Experiments find that TbCo2B2 has a Néel temperature of 19 K.
Experiments find that KCoF3 has a Néel temperature of 114 K.
Experiment gives MnSi (helical spin structure below this temperature) a Néel temperature of 29 K.
Experiment gives KCuF3 (perovskite) a Néel temperature of 39 K.
Experiments find that LaMnO3 (A-type order, approximate value) has a Néel temperature of 140 K.
Experiments find that MnSeO3 (Pnma, orthorhombic, distorted perovskite type, also weak ferromagnetism below TN) has a Néel temperature of 51 K.
Experiment gives Dy (P63/mmc, hcp, spiral order) a Néel temperature of 179 K.
Experiment gives TmNi2Si2 a Néel temperature of 1.7 K.